Experimental results

| compound | unit cell, experimental |
|---|---|
| Tl4ZrTe4 (R-3) | a = 14.6 Å, c = 14.189 Å |
| Ag0.5Rh0.5 (Fm-3m, film, fcc, metastable, ion-beam mixed multilayers) | a = 3.926 Å |
| YBa2(Cu0.97Ni0.03)3O7 (orthorhombic, oxygen content nominal, d about 0) | a = 3.823 Å, b = 3.883 Å, c = 11.65 Å |
| VO (Fm-3m, rock-salt) | a = 4.108 Å |
| ZrCo2 (Fd-3m, C15) | a = 6.953 Å |
| Ba2MnGaF9 (tetragonal) | a = 20.631 Å, c = 15.283 Å |
| FeSiO3 (clinoferrosilite, 298 K) | a = 9.709 Å, b = 9.087 Å, c = 5.228 Å |
| Ca3Si6O15(H2O)6 (nekoite, triclinic cell) | a = 9.86 Å, b = 7.32 Å, c = 7.6 Å |
| Ge3ZnMgO8 (ordered spinel) | a = 8.214 Å |
| HgMn (Pm-3m, CsCl type) | a = 3.315 Å |
| CeRh (CrB type) | a = 3.852 Å |
| Cs2ZrCl6 (J1_1 (K2PtCl6 type)) | a = 10.41 Å |